{"formula": "MnF2", "source": "experimental", "Néel temperature [K]": 67}
{"formula": "K2CoF4 (K2NiF4 type)", "source": "experimental", "Néel temperature [K]": 107}
{"formula": "LaTiO3 (approximate)", "source": "experimental", "Néel temperature [K]": 140}
{"formula": "SrMnBi2 (I4/mmm, SrZnBi2 type)", "source": "experimental", "Néel temperature [K]": 290}
{"formula": "ZnFe0.1Cr1.9O4", "source": "experimental", "Néel temperature [K]": 16}
{"formula": "TmNi2B2C", "source": "experimental", "Néel temperature [K]": 1.5}
{"formula": "NaCrS2", "source": "experimental", "Néel temperature [K]": 18}
{"formula": "TbMnO3 (orthorhombic perovskite)", "source": "experimental", "Néel temperature [K]": 40}
{"formula": "Cs2CuCl2.6Br1.4 (tetragonal, in 0.01 T field parallel to c)", "source": "experimental", "Néel temperature [K]": 10}
{"formula": "ZnV2O4", "source": "experimental", "Néel temperature [K]": 45}
{"formula": "Sr2FeO3F (K2NiF4 type)", "source": "experimental", "Néel temperature [K]": 358}
{"formula": "Pd2MnIn", "source": "experimental", "Néel temperature [K]": 142}
{"formula": "CeS (Fm-3m, NaCl type)", "source": "experimental", "Néel temperature [K]": 8.3}
{"formula": "UPd2Al3", "source": "experimental", "Néel temperature [K]": 14}
{"formula": "YCrO3 (Pnma, canted antiferromagnet)", "source": "experimental", "Néel temperature [K]": 140}
{"formula": "K2CoF4", "source": "experimental", "Néel temperature [K]": 108}
{"formula": "Ca10(Pt3As8)(Fe2As2)5 (approximate)", "source": "experimental", "Néel temperature [K]": 100}
{"formula": "ErCo2B2C", "source": "experimental", "Néel temperature [K]": 4}
{"formula": "PbFe0.5Nb0.5O3 (from shift of Fe3+ absorption peaks)", "source": "experimental", "Néel temperature [K]": 143}
{"formula": "YMnO3 (hexagonal, approximate)", "source": "experimental", "Néel temperature [K]": 80}
{"formula": "FeOOH (C2/m, akaganeite (β), maximum, decreases with interstitial water content)", "source": "experimental", "Néel temperature [K]": 299}
{"formula": "Bi2CuO4", "source": "experimental", "Néel temperature [K]": 44}
{"formula": "NdAg2In (Fm-3m, L2_1 (Heusler))", "source": "experimental", "Néel temperature [K]": 2.5}
{"formula": "DyAu2Si2", "source": "experimental", "Néel temperature [K]": 7}
{"formula": "DyCo4B4", "source": "experimental", "Néel temperature [K]": 2.9}
{"formula": "Gd2O2Bi (I4/mmm, ThCr2Si2 type)", "source": "experimental", "Néel temperature [K]": 10}
{"formula": "MnCO3 (canted, weak ferromagnet)", "source": "experimental", "Néel temperature [K]": 32}
{"formula": "NdMg3 (Fm-3m, polycrystal, BiF3 type)", "source": "experimental", "Néel temperature [K]": 6}
{"formula": "NdFeAsO (ZrCuSiAs type, Fe spin-density-wave ordering)", "source": "experimental", "Néel temperature [K]": 137}
{"formula": "BaCo2(AsO4)2 (helimagnetic ordering, zero field)", "source": "experimental", "Néel temperature [K]": 5.4}
{"formula": "NiCl2 (hexagonal layer magnetic ion lattice)", "source": "experimental", "Néel temperature [K]": 50}
{"formula": "Cd2Os2O7 (pyrochlore, coincides with metal-insulator transition)", "source": "experimental", "Néel temperature [K]": 226}